Measured properties

In the laboratory, La0.77Sr0.23Mn0.7Cu0.3O3 (orthorhombic) shows a Curie temperature of 242 K.
According to lab measurements, PrFe11TiN1.6 (tetragonal) has a Curie temperature of 719 K.
In the laboratory, Lu2NiMnO6 shows a Curie temperature of 45 K.
In the laboratory, Fe0.9S (approximate, ferrimagnetic to paramagnetic) shows a Curie temperature of 535 K.